Reported measurements

composition	refractive index (lab-measured)
BaSO4 (Pnma, at 589 nm, baryte, middle principal value, 223 K)	1.6383
GaAs (at 1600 nm)	3.37
K2S2O6 (at 3390 nm, along c, 298 K)	1.485
ZnSe (F-43m, sphalerite, average between LO phonon and gap (n infinity), 298 K)	2.3